Measured properties

formula & method & refractive index \\
\hline
KIO2F2 (at 1060 nm, along b, 298 K) & experiment & 1.6 \\
Mg(OH)2 (at 589 nm, brucite, in the basal plane) & experiment & 1.6 \\